Laboratory data

| compound | heat of fusion [kcal/mol], lab-measured |
|---|---|
| HoI3 | 10 |
| B2O3 (crystalline, not glass) | 5.26 |
| Ar (fcc) | 0.281 |
| I2 | 4.01 |
| K2SO4 (I) | 8.76 |
| S (monoclinic (β)) | 0.4128 |
| H2O (ice) | 1.4 |
| H2O (ice I) | 1.436 |
| H2Te | 1 |
| Tl (β) | 0.99 |
| CdSb | 8.5 |
| Ne (fcc) | 0.08 |